[experimental] CdP2 (2e+16 carriers per cm³, n-type, metal deposited in vacuum, cleaved surface, with Cu): Schottky barrier for electrons = 1.1 eV
[experimental] GaAs (film, 1e+16 carriers per cm³, MOCVD-grown GaAs, metal deposited in UHV, with Rh): Schottky barrier for electrons = 0.89 eV